{"formula": "LiHF2 (at 589 nm, middle principal value)", "source": "experimental", "refractive index": 1.319}
{"formula": "Ca3SiO5 (P1, at 589 nm, triclinic, greatest principal value)", "source": "experimental", "refractive index": 1.724}
{"formula": "NaNO3 (at 589 nm, along c, 293 K)", "source": "experimental", "refractive index": 1.336}
{"formula": "NaAlSi3O8 (at 589 nm, albite, low-temperature, greatest principal value)", "source": "experimental", "refractive index": 1.5388}